Reported measurements

When NaCaAlSi2O7 (at 589 nm, sodium melilite, along c) is measured, the refractive index is 1.575.
Researchers measured Na8Al6Si6O24SO4 (at 589 nm, nosean, approximate) and found that its refractive index is 1.495.